compound, source, refractive index
"Al4C3 (at 589 nm, along c)", experimental, 2.75
"SiC (at 589 nm, α, mean for alpha-type, along c)", experimental, 2.691